Measured properties

compound & method & resistivity [μΩ cm] \\
\hline
Ir (273 K) & experiment & 5 \\
Cu0.140Au0.860 (350 K) & experiment & 7.9 \\
Ag (195 K) & experiment & 1 \\
NbB (Cmcm, CrB type, 298 K) & experiment & 64 \\
PtSi (film, approximate, thin film) & experiment & 28 \\
Hg (solid, in the basal plane, 197 K) & experiment & 19 \\
Pd (film, electrodeposited from pyrophosphate bath) & experiment & 15 \\
Au0.783Cr0.070Pd0.147 (293 K) & experiment & 39 \\